{"formula": "Pb (at 0.90 of melting temperature, for Pb)", "source": "lab-measured", "diffusion coefficient [cm²/s]": 3.7e-11}
{"formula": "Ca3Co4O9 (misfit layered, oxygen-excess composition O9+delta, for O, 973 K)", "source": "lab-measured", "diffusion coefficient [cm²/s]": 2.7e-10}
{"formula": "Fe (Fm-3m, γ, fully dense, for C, 1573 K)", "source": "lab-measured", "diffusion coefficient [cm²/s]": 4e-06}
{"formula": "Ta (for H, 773 K)", "source": "lab-measured", "diffusion coefficient [cm²/s]": 5.4e-05}
{"formula": "Si (for S, 1429 K)", "source": "lab-measured", "diffusion coefficient [cm²/s]": 2e-08}
{"formula": "Au (lattice diffusion, for Au, 573 K)", "source": "lab-measured", "diffusion coefficient [cm²/s]": 9.2e-18}
{"formula": "Si (amorphous, film, CVD film, hydrogen plasma annealed, for H, 673 K)", "source": "lab-measured", "diffusion coefficient [cm²/s]": 5.8e-14}
{"formula": "WO3 (film, chemical diffusion coefficient, sol-gel film, for Li)", "source": "lab-measured", "diffusion coefficient [cm²/s]": 5e-13}
{"formula": "Fe0.636Mn0.364 (γ, intrinsic diffusion coefficient in alloy, for Fe, 1283 K)", "source": "lab-measured", "diffusion coefficient [cm²/s]": 3.48e-12}
{"formula": "La0.9MnO3 (tracer diffusion coefficient D*, for O, 1170 K)", "source": "lab-measured", "diffusion coefficient [cm²/s]": 1.2e-13}
{"formula": "Si (for As, 1373 K)", "source": "lab-measured", "diffusion coefficient [cm²/s]": 2e-14}
{"formula": "La0.6Ca0.4Co0.8Fe0.2O3 (tracer, oxygen-deficient (3-delta), pO2 70 kPa, for O, 1173 K)", "source": "lab-measured", "diffusion coefficient [cm²/s]": 3e-07}